Values from experiment

Researchers measured Cu9Ag5HgS8 (highest-temperature balkanite polymorph) and found that its melting point is 690 °C. When Na2S(H2O)9 is measured, the melting point is 50 °C.